Values from experiment

Measurements on YS2 yield a density of 4.35 g/cm³.

By experiment, one obtains for TaH (298 K) a density of 15.1 g/cm³.

Measurements on CrCl2 (powder, orthorhombic, X-ray density) yield a density of 2.95 g/cm³.

Measurements on Pt0.901Au0.099 yield a density of 21.2 g/cm³.

By experiment, one obtains for Sb (gray) a density of 6.67 g/cm³.

By experiment, one obtains for Dy3Al5O12 (Ia-3d, garnet) a density of 6.19 g/cm³.

Measurements on KCl (sylvite, mineral specific gravity) yield a density of 1.99 g/cm³.

By experiment, one obtains for PbFe6(SO4)4(OH)12 (R-3m, plumbojarosite, calculated from X-ray cell) a density of 3.71 g/cm³.